Reported measurements

When As is measured, the resistivity is 30 μΩ cm.

When NbN0.87 (77 K) is measured, the resistivity is 62.4 μΩ cm.

Researchers measured Pd (Fm-3m, fcc, 298 K) and found that its resistivity is 9.96 μΩ cm.

Researchers measured Pd0.603Ag0.397 (formula converted from nominal weight percent) and found that its resistivity is 43 μΩ cm.

Researchers measured TaSi2 (film, approximate, thin film) and found that its resistivity is 35 μΩ cm.

Researchers measured Ag (573 K) and found that its resistivity is 3.33 μΩ cm.

When Fe (300 K) is measured, the resistivity is 9.48 μΩ cm.

Researchers measured K (273 K) and found that its resistivity is 6.25 μΩ cm.

When Na (solid at melting point, 370.9 K) is measured, the resistivity is 6.598 μΩ cm.

When BaB6 (Pm-3m, CaB6 type) is measured, the resistivity is 77 μΩ cm.

When Eu (ideal, residual resistivity subtracted, 80 K) is measured, the resistivity is 61 μΩ cm.

Researchers measured Cd (273 K) and found that its resistivity is 7.21 μΩ cm.